CdSe | lab-measured | exciton binding energy 12 meV
GaP (F-43m, zincblende) | lab-measured | exciton binding energy 20 meV
Ge (Fd-3m, diamond, exciton Rydberg) | lab-measured | exciton binding energy 4.1 meV
GaSe (direct exciton ground state) | lab-measured | exciton binding energy 20 meV
ZnSe | lab-measured | exciton binding energy 20 meV
CdSe (P63mc, wurtzite, 4 K) | lab-measured | exciton binding energy 15 meV
InP (free exciton) | lab-measured | exciton binding energy 5.1 meV
CsCu2I3 | lab-measured | exciton binding energy 346 meV
Mg0.36Zn0.64O (film, A exciton, independent of Mg content, 298 K) | lab-measured | exciton binding energy 60 meV
SiC (P63mc, 4H) | lab-measured | exciton binding energy 20 meV
ZnS (P63mc, wurtzite, 1s state) | lab-measured | exciton binding energy 40 meV
LaCuOSe (film, approximate) | lab-measured | exciton binding energy 50 meV
ZnO (P63mc, wurtzite, A exciton) | lab-measured | exciton binding energy 61 meV
TlBr (Pm-3m, CsCl type, indirect X6+ x R6- exciton, from 1s-2s separation, 4.2 K) | lab-measured | exciton binding energy 19 meV
Ge (exciton at the direct gap) | lab-measured | exciton binding energy 1.6 meV
ZnO (A exciton, 1.6 K) | lab-measured | exciton binding energy 61 meV